Q: What heat capacity has been measured for ZrO2 (298 K)?
A: 56.05 J/(mol K).